Laboratory data

- H2SeO4: melting point (experimental) 58 °C
- IrF5 (monoclinic): melting point (experimental) 104.5 °C
- Ho2Ge3Se9 (incongruent): melting point (experimental) 770 °C
- Gd2O2S (trigonal, approximate): melting point (experimental) 2070 °C
- CuBr (α): melting point (experimental) 491 °C
- SrWO4 (I41/a, scheelite): melting point (experimental) 1540 °C
- Y0.99Nd0.01VO4 (I41/amd, zircon, Nd-doped, nominally 1 at%): melting point (experimental) 1810 °C
- HgTaCl6 (incongruent): melting point (experimental) 270 °C
- In2O3: melting point (experimental) 1912 °C
- (SiH3)2O: melting point (experimental) -143.6 °C
- AgAuCd2: melting point (experimental) 650 °C
- Ca3Al2O6 (Pa-3, cubic): melting point (experimental) 1539 °C
- Li3Sb: melting point (experimental) 1145 °C
- B9H15: melting point (experimental) 2.7 °C
- Ca5SiP2O12: melting point (experimental) 1760 °C
- Gd2O3 (approximate): melting point (experimental) 2350 °C
- HfMo2: melting point (experimental) 2200 °C
- Zr: melting point (experimental) 1842 °C
- NbN: melting point (experimental) 2630 °C
- Cr: melting point (experimental) 1933 °C
- Na3AsO4(H2O)12 (trigonal): melting point (experimental) 86.3 °C
- RbTiBr3 (congruent): melting point (experimental) 804 °C
- CSSe: melting point (experimental) -75.2 °C
- Cr3C2 (orthorhombic, incongruent (peritectic)): melting point (experimental) 1810 °C
- LiBr: melting point (experimental) 547 °C
- UB4 (tetragonal): melting point (experimental) 2495 °C
- (PNF2)3 (orthorhombic): melting point (experimental) 27.8 °C
- Bi2O3 (orthorhombic, yellow form): melting point (experimental) 820 °C
- Hg0.2Pb0.8 (Fm-3m, fcc solid solution, incongruent (peritectic)): melting point (experimental) 193 °C
- LiPO3: melting point (experimental) 630 °C
- Cs2CO3: melting point (experimental) 793 °C
- SmBa2Cu3O7 (incongruent (peritectic decomposition), in air, oxygen content nominal): melting point (experimental) 1060 °C